{"formula": "Sc (enthalpy of atomization at 25 °C, 298 K)", "source": "measured", "cohesive energy [kJ/mol]": 376}
{"formula": "Cd (atomization enthalpy of standard state, 298 K)", "source": "measured", "cohesive energy [kJ/mol]": 111.8}
{"formula": "Rh (Fm-3m, fcc, standard enthalpy of atomisation, 298 K)", "source": "measured", "cohesive energy [kJ/mol]": 556.9}
{"formula": "Ga (sublimation enthalpy at 298 K, 298 K)", "source": "measured", "cohesive energy [kJ/mol]": 285}
{"formula": "Mn (α, standard enthalpy of atomization, 298 K)", "source": "measured", "cohesive energy [kJ/mol]": 283}
{"formula": "Ag (atomization enthalpy at 298 K, not 0 K, 298 K)", "source": "measured", "cohesive energy [kJ/mol]": 284.9}
{"formula": "Ti (heat of atomization at 25 C, 298 K)", "source": "measured", "cohesive energy [kJ/mol]": 469}
{"formula": "Li (enthalpy of sublimation to atoms)", "source": "measured", "cohesive energy [kJ/mol]": 161}
{"formula": "Pt", "source": "measured", "cohesive energy [kJ/mol]": 565.4}
{"formula": "Tb (enthalpy of atomisation at 298 K, not 0 K, 298 K)", "source": "measured", "cohesive energy [kJ/mol]": 388.7}
{"formula": "Co (enthalpy of sublimation at 25 C, 298 K)", "source": "measured", "cohesive energy [kJ/mol]": 439}
{"formula": "Tm (standard enthalpy of formation of the gas, 298.15 K)", "source": "measured", "cohesive energy [kJ/mol]": 232.2}
{"formula": "Co (hcp, standard enthalpy of atomisation, 298 K)", "source": "measured", "cohesive energy [kJ/mol]": 428}
{"formula": "Cu (Fm-3m, fcc, standard enthalpy of atomization, 298 K)", "source": "measured", "cohesive energy [kJ/mol]": 338}
{"formula": "Hf (atomization enthalpy at 298.15 K, not 0 K, 298.15 K)", "source": "measured", "cohesive energy [kJ/mol]": 619.2}
{"formula": "Rh (standard enthalpy of atomisation)", "source": "measured", "cohesive energy [kJ/mol]": 556.9}
{"formula": "Al (enthalpy of atomisation at 298.15 K, 298 K)", "source": "measured", "cohesive energy [kJ/mol]": 326.4}
{"formula": "Y (heat of sublimation)", "source": "measured", "cohesive energy [kJ/mol]": 425}
{"formula": "LiBr (298 K)", "source": "measured", "cohesive energy [kJ/mol]": 622.48}
{"formula": "Au (heat of atomisation)", "source": "measured", "cohesive energy [kJ/mol]": 366}
{"formula": "Zn (atomization enthalpy of standard state, 298 K)", "source": "measured", "cohesive energy [kJ/mol]": 130.4}
{"formula": "Ti (enthalpy of atomization at 298 K, 298 K)", "source": "measured", "cohesive energy [kJ/mol]": 473}
{"formula": "Cu (sublimation enthalpy at 298 K, 298 K)", "source": "measured", "cohesive energy [kJ/mol]": 341.2}
{"formula": "Ga (sublimation enthalpy at standard temperature, 298 K)", "source": "measured", "cohesive energy [kJ/mol]": 286.2}